{"formula": "N2H6SO4 (P212121, N(2)-H(5), uncorrected for riding motion, for N-H)", "source": "measured", "bond length [Å]": 0.989}
{"formula": "Sr2Fe0.95V0.05MoO6 (I4/m, powder, double perovskite, Mo-O(1), 2 bonds per octahedron, for Mo-O, 300 K)", "source": "measured", "bond length [Å]": 1.96}
{"formula": "KH2PO4 (shorter of two K-O distances, for K-O, 298 K)", "source": "measured", "bond length [Å]": 2.819}
{"formula": "Fe0.5Ni0.5Sb3 (Im-3, skutterudite, shorter edge of anion ring, for Sb-Sb, 298 K)", "source": "measured", "bond length [Å]": 2.89}
{"formula": "V6O11 (mean in octahedron 1 (V1-V2), for V-O)", "source": "measured", "bond length [Å]": 1.964}
{"formula": "NbS2Cl2 (monoclinic, for Nb-Nb)", "source": "measured", "bond length [Å]": 2.9}
{"formula": "MnK2(SO4)2(H2O)4 (manganese-leonite, Mn(2) site, to sulfate O, for Mn-O)", "source": "measured", "bond length [Å]": 2.195}
{"formula": "ThMn2Si2 (I4/mmm, ThCr2Si2 type, for Mn-Si)", "source": "measured", "bond length [Å]": 2.47}
{"formula": "U(BO3)2 (C2/c, one of three inequivalent B-O distances, for B-O)", "source": "measured", "bond length [Å]": 1.322}
{"formula": "Ag5SbS4 (Cmc21, stephanite, shortest Ag-S distance, for Ag-S)", "source": "measured", "bond length [Å]": 2.49}
{"formula": "AmSe (Fm-3m, NaCl type (B1), for Am-Se)", "source": "measured", "bond length [Å]": 2.91}
{"formula": "Yb2Si2O7 (C2/m, type C (thortveitite), mean over YbO6 octahedron, for Yb-O)", "source": "measured", "bond length [Å]": 2.24}